Experimental results

Co0.66Fe2.34O4 (spinel, self-diffusion, for Co, 1453 K) | measured | diffusion coefficient 3.6e-09 cm²/s
Ag0.9595Zn0.0405 (for Ag, 1020 K) | measured | diffusion coefficient 2.28e-10 cm²/s
Fe (Fe-0.14 wt% C alloy, no rare earth, single profile fit, for C, 1193 K) | measured | diffusion coefficient 8.7e-08 cm²/s
Ge (for Au, 1073 K) | measured | diffusion coefficient 4e-10 cm²/s
CoO (chemical diffusion coefficient, undoped, pO2 0.21 atm, for Co, 1373 K) | measured | diffusion coefficient 2.08e-06 cm²/s
CoO (self-diffusion, metal-deficient Co1-yO, for Co, 1273 K) | measured | diffusion coefficient 1.9e-09 cm²/s
SiO2 (amorphous, film, for P, 1373 K) | measured | diffusion coefficient 1.4e-15 cm²/s
Fe (γ, for C, 1373 K) | measured | diffusion coefficient 6.7e-07 cm²/s
Ag0.9856Sn0.0144 (polycrystal, for Ag, 989 K) | measured | diffusion coefficient 9.9e-11 cm²/s
Cr0.09Ti0.91 (β, intrinsic diffusion coefficient, for Ti, 1258 K) | measured | diffusion coefficient 2.8e-09 cm²/s
Fe (Im-3m, α, for C, 773 K) | measured | diffusion coefficient 4.1e-08 cm²/s
Pt (14.9 at% Ni initial concentration, for Ni, 1514 K) | measured | diffusion coefficient 4.8e-10 cm²/s
Al (for Fe, 632 K) | measured | diffusion coefficient 6.2e-14 cm²/s
Pb (fcc, 3 at% Mg, for Mg, 523 K) | measured | diffusion coefficient 1.1e-09 cm²/s
Al0.042Cr0.109Co0.849 (austenitic (fcc), ternary interdiffusion, diagonal coefficient, solvent as dependent component, for Cr, 1373 K) | measured | diffusion coefficient 2e-11 cm²/s
Pd0.36Au0.42Ag0.22 (partial (direct) coefficient in ternary alloy, Ag as dependent component, for Au, 1198 K) | measured | diffusion coefficient 8.45e-12 cm²/s
CdSe (minimum Cd pressure, for Se, 1273 K) | measured | diffusion coefficient 1.9e-09 cm²/s
CoO (tracer self-diffusion, in 1 atm O2, for Co, 1273 K) | measured | diffusion coefficient 2.55e-09 cm²/s
Si (8.1e+19 carriers per cm³, n-type doped, for In, 1488 K) | measured | diffusion coefficient 1.8e-12 cm²/s
Fe (fcc, for Fe, 1273 K) | measured | diffusion coefficient 2e-12 cm²/s
Ti0.9335Mo0.0332Zr0.0333 (Im-3m, bcc, ternary interdiffusion, main coefficient ZrZr, Ti as solvent, for Zr, 1373 K) | measured | diffusion coefficient 5.24e-09 cm²/s
Ge (for Sb, 1048 K) | measured | diffusion coefficient 1e-11 cm²/s
Cr0.095Ni0.204Co0.70 (fcc, main ternary interdiffusion coefficient, Co solvent-fixed frame, for Ni, 1573 K) | measured | diffusion coefficient 2.3e-10 cm²/s
AgCl (for Li, 511 K) | measured | diffusion coefficient 2.4e-07 cm²/s
Si (approximate value, for Si, 1429 K) | measured | diffusion coefficient 7e-15 cm²/s
MgO (for Fe, 1623 K) | measured | diffusion coefficient 1e-09 cm²/s
Si (approximate, for Mo, 1273 K) | measured | diffusion coefficient 2e-10 cm²/s
Fe0.98Co0.02 (1.98% Co, with 2.2 at% C, for C, 1463 K) | measured | diffusion coefficient 2.19e-06 cm²/s
Mg (P63/mmc, hcp, for Mg, 741 K) | measured | diffusion coefficient 4.4e-10 cm²/s
CuI (for Ag, 685 K) | measured | diffusion coefficient 1.56e-05 cm²/s
MoO3 (film, CVD at 150 C, precursor/O2 ratio 1/20, as deposited, for Li) | measured | diffusion coefficient 2.6e-12 cm²/s
La0.5Sr0.5MnO3 (tracer diffusion, oxygen-deficient (3-delta), for O, 1173 K) | measured | diffusion coefficient 3e-12 cm²/s